Laboratory data

As measured, Ti3AlC (Pm-3m, perovskite, for Ti-C) is found to have a bond length of 2.08 Å.
As measured, LiNbO3 (longer of two Nb-O bond lengths, for Nb-O) is found to have a bond length of 2.11 Å.
CaS (for Ca-S) was studied experimentally, and its bond length equals 2.84 Å.
As measured, K2Co(NCS)4(H2O)3 (P21212, for C-S) is found to have a bond length of 1.64 Å.